Experimental results

Co (sublimation enthalpy at 25 C, 298 K) | measured | cohesive energy 101.5 kcal/mol
Cd (enthalpy of atomization at 300 K, 300 K) | measured | cohesive energy 27 kcal/mol
Si (298 K) | measured | cohesive energy 109 kcal/mol
Rb (standard enthalpy of formation of gaseous atoms) | measured | cohesive energy 19.6 kcal/mol
P (heat of atomization at 25 C, 298 K) | measured | cohesive energy 79.8 kcal/mol
Zn (corrected to 0 K, 0 K) | measured | cohesive energy 32.5 kcal/mol
Po (heat of sublimation) | measured | cohesive energy 34.5 kcal/mol
Zn (P63/mmc, hcp, heat of sublimation) | measured | cohesive energy 31.2 kcal/mol
Ni (enthalpy of formation of gaseous atoms, 298 K) | measured | cohesive energy 103 kcal/mol
CaCl2 (298 K) | measured | cohesive energy 296.2 kcal/mol
K (at 0 K) | measured | cohesive energy 19.8 kcal/mol
Eu (Im-3m, bcc, heat of sublimation) | measured | cohesive energy 42.6 kcal/mol
Al (atomisation enthalpy at 300 K, 300 K) | measured | cohesive energy 77 kcal/mol
Sb (enthalpy of atomisation at 298 K, 298 K) | measured | cohesive energy 63 kcal/mol
Th (standard enthalpy of sublimation at 298 K, 298.15 K) | measured | cohesive energy 137.7 kcal/mol
C (heat of sublimation) | measured | cohesive energy 171.7 kcal/mol
Na (Im-3m, bcc, heat of sublimation) | measured | cohesive energy 26.9 kcal/mol
Dy (P63/mmc, hcp) | measured | cohesive energy 71.5 kcal/mol
Pb (heat of sublimation to free atoms, 298 K) | measured | cohesive energy 46.5 kcal/mol
W (298 K) | measured | cohesive energy 203 kcal/mol
ZrB2 (derived from the formation enthalpy) | measured | cohesive energy 484.15 kcal/mol
Mg (P63/mmc, A3, heat of sublimation at 298 K, 298 K) | measured | cohesive energy 35 kcal/mol
GaSb (atomization energy per formula unit) | measured | cohesive energy 138.9 kcal/mol
Th (sublimation enthalpy to monatomic gas at 298 K, 298 K) | measured | cohesive energy 136.6 kcal/mol
Ta (heat of vaporization to atoms) | measured | cohesive energy 185 kcal/mol
Os (heat of atomization at 25 C, 298 K) | measured | cohesive energy 188 kcal/mol
La (enthalpy of sublimation at 298 K, 298 K) | measured | cohesive energy 102.3 kcal/mol
Cr (enthalpy of sublimation at 298 K, 298 K) | measured | cohesive energy 95 kcal/mol
MgI2 | measured | cohesive energy 180 kcal/mol
Lu (P63/mmc, hcp, heat of sublimation) | measured | cohesive energy 102.2 kcal/mol
Au | measured | cohesive energy 87.96 kcal/mol
AuBr (298 K) | measured | cohesive energy 122.3 kcal/mol